Measured properties

compound & method & linear thermal expansion coefficient [10⁻⁶/K] \\
\hline
MoSi2 (ceramic, mean up to the upper temperature) & experiment & 7.8 \\
FeO (Fm-3m, NaCl type, mean coefficient on heating, labelled alpha-1000) & experiment & 12.2 \\
ThO2 (273 to 1673 K) & experiment & 9.84 \\
CuBr (300 K) & experiment & 15.4 \\